compound & method & electron mass [m_e] \\
\hline
Si (Fd-3m, diamond, transverse) & experiment & 0.197 \\
InP (F-43m, zincblende, Gamma valley, 500 K) & experiment & 0.068 \\
Ag2Se & experiment & 0.12 \\
Si (300 K) & experiment & 1.09 \\
Ge (density-of-states, all 4 valleys included) & experiment & 0.56 \\
Si (conductivity effective mass) & experiment & 0.27 \\
PbS (Fm-3m, halite, density-of-states) & experiment & 0.16 \\
Ge (transverse) & experiment & 0.08152 \\
ZnO (P63mc, wurtzite, along c, 300 K) & experiment & 0.28 \\
As2Te3 (P21/c, density-of-states) & experiment & 0.36 \\
InP (Γ conduction band minimum) & experiment & 0.07927 \\
Ge (Fd-3m, diamond, average over anisotropic minimum, as from mobility) & experiment & 0.22 \\